Laboratory data

## Au (polycrystal, 1223 K)
Measured results
Young's modulus: 47.07 GPa

## Al2O3 (ceramic, representative engineering ceramic)
Measured results
Young's modulus: 360 GPa

## Al (polycrystal, Hill average of single-crystal elastic constants, 373.2 K)
Measured results
Young's modulus: 67.2 GPa

## Ti
Measured results
Young's modulus: 113 GPa

## ZrH1.85 (polycrystal, 473 K)
Measured results
Young's modulus: 60.8 GPa

## Gd2O3 (cubic)
Measured results
Young's modulus: 124 GPa

## Ti (293 K)
Measured results
Young's modulus: 117.68 GPa

## ZrO2 (ceramic)
Measured results
Young's modulus: 209 GPa

## Lu
Measured results
Young's modulus: 68.4 GPa

## TaN (hexagonal)
Measured results
Young's modulus: 590 GPa

## Cu (polycrystal, cold-rolled then recrystallized textured sheet, along rolling direction)
Measured results
Young's modulus: 68.9 GPa

## Ba (bcc)
Measured results
Young's modulus: 13 GPa